Laboratory data

As measured, TiN (Fm-3m, osbornite, 298 K) is found to have a standard entropy of 30.24 J/(mol K).